Laboratory data

compound & method & Schottky barrier for electrons [eV] \\
\hline
GaAs (reactively sputtered contact, with WN) & experiment & 0.84 \\
GaN (Ni/Au contact, without sulfide treatment, with Ni) & experiment & 0.86 \\
GaAs ((100) face, n-type, no interlayer, with Ti) & experiment & 0.83 \\
Si (n-type; average where reported values spread, with Mg, 300 K) & experiment & 0.6 \\